Researchers measured CuF2 (monoclinic) and found that its unit cell is a = 3.3 Å, b = 4.56 Å, c = 4.61 Å. Researchers measured TmAl3(BO3)4 (R32, huntite) and found that its unit cell is a = 9.28 Å, c = 7.22 Å. When Sm0.5Ca0.5Mn0.85Co0.15O3 (powder, orthorhombic perovskite, 298 K) is measured, the unit cell is a = 5.41 Å, b = 7.57 Å, c = 5.35 Å. When AsS (realgar, 298 K) is measured, the unit cell is a = 9.29 Å, b = 13.53 Å, c = 6.57 Å. Researchers measured Na2O (Fm-3m, antifluorite) and found that its unit cell is a = 5.55 Å. When Po (Pm-3m, α-Po) is measured, the unit cell is a = 3.37 Å. When U (α, 298 K) is measured, the unit cell is a = 2.85 Å, b = 5.86 Å, c = 4.95 Å. When Sc3Si5 (P6/mmm, AlB2 type) is measured, the unit cell is a = 3.66 Å, c = 3.87 Å. Researchers measured Pr3Ni2B2N3 (tetragonal) and found that its unit cell is a = 3.62 Å, c = 20.51 Å. When Bi2Se3 (tetradymite, 298 K) is measured, the unit cell is a = 4.14 Å, c = 28.68 Å. When TiO2 (I41/amd, anatase) is measured, the unit cell is a = 3.78 Å, c = 9.5 Å. Researchers measured CrTe (P63/mmc, NiAs type) and found that its unit cell is a = 4 Å, c = 6.25 Å. Researchers measured NiSbS (cubic) and found that its unit cell is a = 5.92 Å. Researchers measured LiCaAlF6 (P-31c, LiCaAlF6 type) and found that its unit cell is a = 5 Å, c = 9.64 Å. Researchers measured PbMoO4 (I41/a, wulfenite) and found that its unit cell is a = 5.42 Å, c = 12.1 Å. When Ca2SnAl2Si6O18(OH)2(H2O)2 (eakerite) is measured, the unit cell is a = 15.83 Å, b = 7.72 Å, c = 7.44 Å. When Na2KSb (Fm-3m, DO3 type, cubic) is measured, the unit cell is a = 7.72 Å. Researchers measured Bi2Sr2CaCu2O8 (subcell, nonconventional Amaa setting) and found that its unit cell is a = 5.4 Å, b = 5.41 Å, c = 30.9 Å. Researchers measured Fe4As5O13 (schneiderhöhnite) and found that its unit cell is a = 8.92 Å, b = 10.02 Å, c = 9.1 Å. Researchers measured ZnO (film, 1000 nm sputtered film deposited at 200 C, strained or defective) and found that its unit cell is a = 3.27 Å, c = 5.23 Å. When VS (P63/mmc, B8_1) is measured, the unit cell is a = 3.36 Å, c = 5.81 Å. Researchers measured K3Ga3As4 (100 K) and found that its unit cell is a = 6.6 Å, b = 14.79 Å, c = 10.59 Å. When (UO2)0.926(CaO)0.074 (ceramic) is measured, the unit cell is a = 5.45 Å. Researchers measured Cu3As (hexagonal) and found that its unit cell is a = 7.1 Å, c = 7.25 Å. Researchers measured K2Ca(SO4)2(H2O) (syngenite, 298 K) and found that its unit cell is a = 9.78 Å, b = 7.16 Å, c = 6.25 Å. Researchers measured Tb0.4Gd0.6Al2 and found that its unit cell is a = 7.88 Å. When YBa2Cu3O6.8 (orthorhombic) is measured, the unit cell is a = 3.82 Å, b = 3.89 Å, c = 11.69 Å. When V3O5 (monoclinic) is measured, the unit cell is a = 9.99 Å, b = 5.03 Å, c = 9.85 Å. Researchers measured (NH4)2Mg(SO4)2(H2O)6 (H4_4 ((NH4)2Mg(SO4)2(H2O)6 type)) and found that its unit cell is a = 9.28 Å, b = 12.57 Å, c = 6.2 Å. When In (tetragonal A6, face-centred tetragonal cell, 298 K) is measured, the unit cell is a = 4.6 Å, c = 4.95 Å. When NbN (P63/mmc, hexagonal) is measured, the unit cell is a = 2.96 Å, c = 11.27 Å. Researchers measured PdCl2 (C50) and found that its unit cell is a = 3.81 Å, b = 3.34 Å, c = 11 Å.